Experimental results

As measured, Ti0.794Mn0.206 (β (bcc), tracer diffusion, straight-line Arrhenius fit, for Ti) is found to have a diffusion prefactor D0 of 0.547 cm²/s.
As measured, Tl (polycrystal, bcc, for Ag, 513 to 573 K) is found to have a diffusion prefactor D0 of 0.042 cm²/s.